| composition | unit cell, measured |
|---|---|
| Mg2Th (Fd-3m, C15, form stable at and above 800 C) | a = 8.57 Å |
| SnS2 (film, β, hexagonal, sprayed at 350 C, 0.07 mol/l Sn precursor) | a = 3.603 Å, c = 5.873 Å |
| Ge (Fd-3m, diamond) | a = 5.647 Å |
| RbH2PO4 (KDP type, 298 K) | a = 7.606 Å, c = 7.301 Å |
| In (298 K) | a = 3.24 Å, c = 4.94 Å |
| K2MoOS3(KCl) | a = 12.36 Å, b = 12.48 Å, c = 6.29 Å |
| Na3P3O9(H2O)6 | a = 7.826 Å, b = 9.53 Å, c = 10.828 Å |
| Pd5GaAs (tetragonal) | a = 3.949 Å, c = 6.876 Å |